Experimental results

When CdTe (ground state, from n=1 and n=2 peaks, 1.6 K) is measured, the exciton binding energy is 0.01 eV.
When ZnO (P63mc, wurtzite, B exciton, 4.2 K) is measured, the exciton binding energy is 0.059 eV.
When Cu2O (1s state, yellow series, low temperature) is measured, the exciton binding energy is 0.13 eV.
When Kr (solid, Frenkel exciton ground state, gap minus absorption line, 20 K) is measured, the exciton binding energy is 1.5 eV.
When KBr (from Wannier series, n=1 and 2 lines) is measured, the exciton binding energy is 0.55 eV.
When KCl (tightly bound (Frenkel) exciton) is measured, the exciton binding energy is 0.9 eV.
Researchers measured Kr (solid, ground-state Frenkel exciton, gap minus absorption line) and found that its exciton binding energy is 1.5 eV.
When CuGaS2 (A exciton (Γ4), E∥c, 10 K) is measured, the exciton binding energy is 0.032 eV.